Reported measurements

composition, source, scanning force microscopy hardness [GPa]
"C (Fd-3m, (100) face, diamond, amorphous fullerite tip)", experimental, 137